Measurements on Ca10(PO4)6(CO3)(H2O) (at 589 nm, carbonate-apatite, in the basal plane) yield a refractive index of 1.628.
By experiment, one obtains for Co2B2O5 (at 589 nm, greatest principal value) a refractive index of 1.86.
Measurements on CaMg2Y2Ge3O12 (Ia-3d, approximate, about 6% Nd) yield a refractive index of 1.83.
By experiment, one obtains for NaNO2 (at 1014 nm, middle principal value) a refractive index of 1.405.